- AlP: zone-centre LO phonon (lab-measured) 15 THz